By experiment, one obtains for Ga0.51In0.49P (film, p-type single quantum well, MOCVD at 510 C, with GaAs, GaAs's edge is higher) a size of the valence band offset of 0.28 eV.
Measurements on Si (hydrogenated amorphous Si (a-Si:H) on crystalline Si, with Si) yield a size of the valence band offset of 0.4 eV.
By experiment, one obtains for Bi2Te3 ((111) face, type-I interface on CdTe(111), with CdTe, Bi2Te3's edge is higher) a size of the valence band offset of 0.22 eV.
By experiment, one obtains for InN (wurtzite, nonpolar, nanorod heterostructure, with GaN, InN's edge is higher) a size of the valence band offset of 0.8 eV.
By experiment, one obtains for CuGaSe2 (amorphous Ge on fractured CuGaSe2, staggered gaps, with Ge) a size of the valence band offset of 0.62 eV.
Measurements on GaN (film, hexagonal, thin GaN film grown on AlN, with AlN, GaN's edge is higher) yield a size of the valence band offset of 0.8 eV.
By experiment, one obtains for SiC (P63mc, (0001) face, 4H, with SiO2, SiC's edge is higher) a size of the valence band offset of 2.9 eV.
Measurements on GaSb (with AlSb) yield a size of the valence band offset of 0.3 eV.
By experiment, one obtains for LaLuO3 (amorphous, film, with Si, Si's edge is higher) a size of the valence band offset of 2.1 eV.
Measurements on InAs (with GaSb, GaSb's edge is higher) yield a size of the valence band offset of 0.57 eV.
By experiment, one obtains for InN (approximately corrected for piezoelectric fields; core-level strain shift neglected, large lattice mismatch, with AlN) a size of the valence band offset of 1.8 eV.
By experiment, one obtains for AlSb (superlattice, with GaSb) a size of the valence band offset of 0.4 eV.